Experimental results

composition, source, Schottky barrier for holes [eV]
"Si (p-type Si, with NiSi)", experimental, 0.38
"GaAs (p-type, with Mn)", experimental, 0.56
CuInSe2 (with Al), experimental, 0.8
"SiC (P63mc, 6H, p-type, CVD tungsten, annealed at 800 C for 2 h, ideality factor 1.2, with W, 298 K)", experimental, 1.57
"Si (p-type, with Al)", experimental, 0.42
"SiC (P63mc, 4H, p-type, with Ti0.58W0.42, 573 K)", experimental, 2.01
"SiC (P63mc, (0001) face, 4H, p-type, contact annealed at 300 C, with Ni)", experimental, 1.35
"GaAs (p-type, 0.8 ML Ga interlayer, with Sb)", experimental, 0.49